- BaTi0.9Hf0.1O3 (ceramic, rhombohedral, 298 K): piezoelectric coefficient d33 (lab-measured) 185 pC/N
- Pb0.92La0.08(Zr0.6Ti0.4)0.98O3 (ceramic, sintered from mechanically activated oxides, 1.5 um grains): piezoelectric coefficient d33 (lab-measured) 561 pC/N
- Ba0.85Ca0.15Ti0.9Zr0.1O3 (ceramic, with 0.3 wt% Li2CO3 added): piezoelectric coefficient d33 (lab-measured) 512 pC/N
- K0.5Na0.5Nb0.97Sb0.03O3 (ceramic, perovskite, textured, F001 97%): piezoelectric coefficient d33 (lab-measured) 208 pC/N
- BaTiO3 (tetragonal, poled multidomain, 90° domain size 100 um, along [111], 298 K): piezoelectric coefficient d33 (lab-measured) 235 pC/N
- Bi0.33Ba0.2Pb0.47Fe0.33Zr0.2Ti0.47O3 (ceramic, perovskite, poled, rhombohedral and tetragonal phases coexist): piezoelectric coefficient d33 (lab-measured) 270 pC/N
- Bi3.25La0.75Ti2.91Ta0.09O12 (ceramic, 298 K): piezoelectric coefficient d33 (lab-measured) 13 pC/N
- Na0.5Bi4.5Ti4O15 (ceramic, poled ceramic): piezoelectric coefficient d33 (lab-measured) 10 pC/N
- Pb0.94Sr0.05La0.01(Zr0.56Ti0.44)O3 (ceramic, perovskite, poled, 97-98% dense): piezoelectric coefficient d33 (lab-measured) 560 pC/N
- BaTiO3 (tetragonal, 298 K): piezoelectric coefficient d33 (lab-measured) 86 pC/N
- PbZn0.3033Nb0.6067Ti0.09O3 ((100) plate, DC poled along thickness, along [100]): piezoelectric coefficient d33 (lab-measured) 2400 pC/N
- CaBi4Ti4O15 (film, effective, 500 nm film on Pt foil, a/b-axis oriented, crystallized in oxygen, poled at 30 V): piezoelectric coefficient d33 (lab-measured) 260 pC/N